Reported measurements

- Si (nitrogen-related level, as-grown n-type float-zone, for N): defect level below the conduction band (experimental) 0.2 eV
- Si (acceptor, negatively charged divacancy, for divacancy): defect level below the conduction band (experimental) 0.42 eV
- InP (deep donor, Ti3+/Ti4+ transition, for Ti): defect level below the conduction band (experimental) 0.63 eV
- SiC (4H, quasi-cubic site, X defect, semi-insulating sample, for hydrogenated carbon vacancy, 77 K): defect level below the conduction band (experimental) 1.4 eV
- ZnO (E4 centre, tentatively assigned to oxygen vacancy, for O vacancy): defect level below the conduction band (experimental) 0.57 eV
- GaP (isoelectronic electron trap, N on P site, for N): defect level below the conduction band (experimental) 0.008 eV
- SiC (P63mc, 4H, acceptor, isolated substitutional V, doped by transmutation, for V): defect level below the conduction band (experimental) 0.97 eV
- Si (deep recombination level, for Au): defect level below the conduction band (experimental) 0.54 eV
- Si (double donor, 0/++ two-electron occupancy level, negative U, for thermal donor TD1 (oxygen-related)): defect level below the conduction band (experimental) 0.32 eV
- Si (-/0 transition, emission activation energy, for divacancy): defect level below the conduction band (experimental) 0.4 eV
- Ge (acceptor, for Au): defect level below the conduction band (experimental) 0.19 eV
- SiC (6H, donor, cubic site c2, for N): defect level below the conduction band (experimental) 0.14 eV
- KBr (optical photoionisation threshold of F' centre, leaving F centre plus free electron, for F' centre (halogen vacancy with two electrons)): defect level below the conduction band (experimental) 0.9 eV
- C (diamond, deep donor, approximate, for N): defect level below the conduction band (experimental) 1.7 eV
- SnO2 (P42/mnm, rutile, donor, for Cl): defect level below the conduction band (experimental) 0.12 eV
- Si0.75Ge0.25 (single acceptor level, activation enthalpy of electron ionisation, strain-relaxed MBE layer, for Sb-vacancy pair): defect level below the conduction band (experimental) 0.51 eV
- Ge (donor, optical ionization energy, for Bi): defect level below the conduction band (experimental) 0.012 eV
- SiC (P63mc, 6H, acceptor, for Ti-N pair): defect level below the conduction band (experimental) 0.6 eV
- SiC (P63mc, 4H, acceptor, for Ti): defect level below the conduction band (experimental) 0.16 eV
- GaAs (F-43m, zincblende, shallow donor, for Sn): defect level below the conduction band (experimental) 0.006 eV
- GaN (acceptor, Ga site, electron trap E3, for Fe): defect level below the conduction band (experimental) 0.58 eV